Values from experiment

- SiO2 (quartz, approximate): Vickers hardness (experimental) 1000 kgf/mm²
- Fe0.9582Rh0.0418 (411 K): Vickers hardness (experimental) 113 kgf/mm²
- Si3N4 (ceramic, indicative value): Vickers hardness (experimental) 1800 kgf/mm²
- Al0.97Ni0.03 (splat-cooled metastable solid solution, microhardness): Vickers hardness (experimental) 350 kgf/mm²